{"formula": "Na2CrOH(CrO4)2 (P21/m, directly measured density)", "source": "experimental", "density [g/cm³]": 3.19}
{"formula": "PtCu (rhombohedral mineral, calculated from X-ray cell)", "source": "experimental", "density [g/cm³]": 15.63}
{"formula": "SnTe (Fm-3m, β, cubic)", "source": "experimental", "density [g/cm³]": 6.45}
{"formula": "InCl2 (orthorhombic, 298 K)", "source": "experimental", "density [g/cm³]": 3.655}
{"formula": "Rb6Sn2S7 (orthorhombic, X-ray density)", "source": "experimental", "density [g/cm³]": 3.18}
{"formula": "KBr (773 K)", "source": "experimental", "density [g/cm³]": 2.56}
{"formula": "LuBe13", "source": "experimental", "density [g/cm³]": 3.681}
{"formula": "CaZrSi3O9(H2O)2 (calcium catapleiite, calculated from cell)", "source": "experimental", "density [g/cm³]": 2.79}
{"formula": "Mg2CO3(OH)2(H2O)3 (artinite)", "source": "experimental", "density [g/cm³]": 2.03}
{"formula": "Al(NH4)(SO4)2(H2O)12 (Pa-3, 298 K)", "source": "experimental", "density [g/cm³]": 1.64}
{"formula": "H2O (R-3, ice II, metastable at atmospheric pressure, 110 K)", "source": "experimental", "density [g/cm³]": 1.18}
{"formula": "OsO2", "source": "experimental", "density [g/cm³]": 11.37}